Values from experiment

## Cs2CuCl4
Lab-measured results
pressure derivative of the bulk modulus: 12